Q: What Vickers hardness has been measured for Si3N4 (ceramic, hot pressed)?
A: 1800 kgf/mm².

Q: What Vickers hardness has been measured for WC (hexagonal)?
A: 1800 kgf/mm².

Task: give the experimental result for Bi2Te3 (tellurbismuth).
Answer: Vickers hardness 21 kgf/mm²

Q: What Vickers hardness has been measured for MnSe (Fm-3m, NaCl type, approximate value, 203 K)?
A: 50 kgf/mm².

Q: What Vickers hardness has been measured for TiC (film, CVD coating about 8 µm thick on hardened tool steel)?
A: 4500 kgf/mm².

Q: What Vickers hardness has been measured for TiN1.01 (film, reactively sputtered, 50 gf load, 298 K)?
A: 3400 kgf/mm².

Task: give the experimental result for Y (298 K).
Answer: Vickers hardness 99 kgf/mm²

Q: What Vickers hardness has been measured for Mo2B5 (VHN50)?
A: 2350 kgf/mm².

Q: What Vickers hardness has been measured for Nb0.4W0.6 (arc-cast)?
A: 600 kgf/mm².

Q: What Vickers hardness has been measured for Er (load-independent (flat part of load-hardness curve))?
A: 116 kgf/mm².

Q: What Vickers hardness has been measured for CaSO4(H2O)2 (gypsum, 50 g load)?
A: 60 kgf/mm².

Q: What Vickers hardness has been measured for TiC (HV0.2, 0.2 kgf load)?
A: 3200 kgf/mm².

Task: give the experimental result for ZrN (film, plasma-sprayed coating, 0.1 kgf load, depends strongly on spraying conditions).
Answer: Vickers hardness 1250 kgf/mm²

Task: give the experimental result for Rh0.740Pt0.260 (HV 5).
Answer: Vickers hardness 164 kgf/mm²

Q: What Vickers hardness has been measured for Si3N4 (ceramic, pressureless sintered, 1 kg load)?
A: 1390 kgf/mm².

Q: What Vickers hardness has been measured for Cd0.96Zn0.04Te (300 K)?
A: 60 kgf/mm².